For K2Au4CdS4, the band gap is approximately 2.79 eV. SrS is a wide-gap material with a band gap of 4.1 eV.